Researchers measured Ta (Im-3m, bcc, corrected to true temperature) and found that its melting point is 3030 °C.

Researchers measured BiF5 and found that its melting point is 155 °C.